## NiWO4 (component 22, at 5-500 kHz, along b, 298 K)
Experimental results
static permittivity: 13.6